{"formula": "ZnTe (F-43m, sphalerite (B3), for Zn-Te)", "source": "measured", "bond length [Å]": 2.6}